Task: give the experimental result for PbTe (approximate value).
Answer: electronic permittivity 33

Task: give the experimental result for TiO2 (P42/mnm, rutile, along c).
Answer: electronic permittivity 7.8

Task: give the experimental result for CaSO4(H2O)2 (gypsum, optical frequencies, along c).
Answer: electronic permittivity 2.34

Task: give the experimental result for BaTiO3.
Answer: electronic permittivity 5.4

Q: What electronic permittivity has been measured for GaN?
A: 5.35.

Task: give the experimental result for PbO2 (P42/mnm, rutile type, from n squared).
Answer: electronic permittivity 6.76

Task: give the experimental result for NaAlSi2O6(H2O) (analcime, above 10^12 Hz).
Answer: electronic permittivity 2.21

Q: What electronic permittivity has been measured for AgCl (from n squared)?
A: 4.